Values from experiment

CdCr2Se4 (spinel) by measurement -> magnetic order ferromagnetic
Cu61Mn24Al15 (Heusler alloy) by measurement -> magnetic order ferromagnetic